{"formula": "MgHBO3 (at 589 nm, middle principal value)", "source": "experimental", "refractive index": 1.6}
{"formula": "CaCuSi4O10 (at 589 nm, Egyptian blue, in the basal plane)", "source": "experimental", "refractive index": 1.6}
{"formula": "KPu(SO4)2(H2O)1 (at 589 nm, middle principal value)", "source": "experimental", "refractive index": 1.6}
{"formula": "NaAl(SO4)2(H2O)12 (at 656 nm, alum, 290 to 301 K)", "source": "experimental", "refractive index": 1.4}
{"formula": "Y3Al5O12 (at 550 nm, Ce-doped)", "source": "experimental", "refractive index": 1.8}
{"formula": "Ag (at 200 nm, 298 K)", "source": "experimental", "refractive index": 1.1}
{"formula": "Te (at 8500 nm, along c, 298 K)", "source": "experimental", "refractive index": 6.3}
{"formula": "LiYF4 (at 1053 nm, along c, 300 K)", "source": "experimental", "refractive index": 1.5}
{"formula": "MgF2 (mid-visible, 500-550 nm, bulk)", "source": "experimental", "refractive index": 1.4}
{"formula": "Ca3SiO5 (at 589 nm, in the basal plane)", "source": "experimental", "refractive index": 1.7}
{"formula": "BaAl2Si2O8 (at 589 nm, celsian, natural, greatest principal value)", "source": "experimental", "refractive index": 1.6}
{"formula": "Al2OSiO4 (at 589 nm, andalusite, greatest principal value)", "source": "experimental", "refractive index": 1.6}
{"formula": "HgCl2 (at 589 nm)", "source": "experimental", "refractive index": 1.8}
{"formula": "Si (film, average over film preparations, for 1.1-10 um range)", "source": "experimental", "refractive index": 3.5}
{"formula": "Gd2O2S (Tb-doped)", "source": "experimental", "refractive index": 2.2}
{"formula": "Ta2O5 (film, at 550 nm, dip-coated film)", "source": "experimental", "refractive index": 2.1}
{"formula": "AlSb (film, at 1000 nm)", "source": "experimental", "refractive index": 3.4}
{"formula": "KTa0.65Nb0.35O3 (at 632.8 nm, cubic)", "source": "experimental", "refractive index": 2.3}
{"formula": "BaTiO3 (at 546 nm, tetragonal (4mm), along c)", "source": "experimental", "refractive index": 2.4}
{"formula": "Ba5(PO4)3Cl (at 589 nm, in the basal plane)", "source": "experimental", "refractive index": 1.7}
{"formula": "CuCl2(H2O)2 (at 589 nm, orthorhombic, middle principal value)", "source": "experimental", "refractive index": 1.7}
{"formula": "Pb2(SO4)O (at 589 nm, lanarkite, monoclinic, mineral data, middle principal value)", "source": "experimental", "refractive index": 2}
{"formula": "Be(NH2SO3)2 (at 589 nm, greatest principal value)", "source": "experimental", "refractive index": 1.6}
{"formula": "Pt(NH3)2Br2 (isomer with NH3 trans to NH3, greatest principal value)", "source": "experimental", "refractive index": 1.9}